Measured properties

According to lab measurements, Cr2Mo3O12 (Pbcn, orthorhombic, 773 to 1073 K) has a volume thermal expansion coefficient of 5.5 10⁻⁶/K.
In the laboratory, Kr (solid, 70 K) shows a volume thermal expansion coefficient of 987 10⁻⁶/K.
According to lab measurements, PbTiO3 (cubic, average bulk (volume) coefficient, 773 to 973 K) has a volume thermal expansion coefficient of 37.2 10⁻⁶/K.
In the laboratory, K0.883Na0.093Ca0.024Al1.024Si2.976O8 (adularia, 1073 K) shows a volume thermal expansion coefficient of 24 10⁻⁶/K.
According to lab measurements, NaCl (300 K) has a volume thermal expansion coefficient of 117.52 10⁻⁶/K.
In the laboratory, H2O (P63/mmc, ice Ih, 273.15 K) shows a volume thermal expansion coefficient of 166 10⁻⁶/K.
According to lab measurements, Pb (273 to 373 K) has a volume thermal expansion coefficient of 90 10⁻⁶/K.
According to lab measurements, Sn has a volume thermal expansion coefficient of 75.6 10⁻⁶/K.
According to lab measurements, MgSiO3 (pyroxene (enstatite)) has a volume thermal expansion coefficient of 29.2 10⁻⁶/K.
In the laboratory, ZnS (F-43m, sphalerite, 300 K) shows a volume thermal expansion coefficient of 17.8 10⁻⁶/K.
According to lab measurements, AsCl3 (mean over range, 79 to 194 K) has a volume thermal expansion coefficient of 190 10⁻⁶/K.
According to lab measurements, CaMgSiO4 (monticellite, 293 to 673 K) has a volume thermal expansion coefficient of 34.2 10⁻⁶/K.
According to lab measurements, Au (298 K) has a volume thermal expansion coefficient of 42.8 10⁻⁶/K.
In the laboratory, KI (Fm-3m, NaCl type, 303 to 348 K) shows a volume thermal expansion coefficient of 135 10⁻⁶/K.
According to lab measurements, BeO has a volume thermal expansion coefficient of 24 10⁻⁶/K.
In the laboratory, NaI (mean over range printed as 0-79 C) shows a volume thermal expansion coefficient of 135 10⁻⁶/K.
In the laboratory, H2O (ice, 253 K) shows a volume thermal expansion coefficient of 152.5 10⁻⁶/K.
In the laboratory, NH4Al(SO4)2(H2O)12 (cubic, 298 K) shows a volume thermal expansion coefficient of 28.8 10⁻⁶/K.
In the laboratory, KOH (orthorhombic, 303 to 363 K) shows a volume thermal expansion coefficient of 188 10⁻⁶/K.
According to lab measurements, Pb (293 K) has a volume thermal expansion coefficient of 86 10⁻⁶/K.
In the laboratory, AlCl3 (mean over range, 195 to 290 K) shows a volume thermal expansion coefficient of 70 10⁻⁶/K.
According to lab measurements, RbF (298 K) has a volume thermal expansion coefficient of 95 10⁻⁶/K.
According to lab measurements, TiO2 (P42/mnm, rutile, 1173 K) has a volume thermal expansion coefficient of 28.3 10⁻⁶/K.
In the laboratory, Mg2SiO4 (Imma, powder, wadsleyite, anhydrous, mean up to 700 C) shows a volume thermal expansion coefficient of 34 10⁻⁶/K.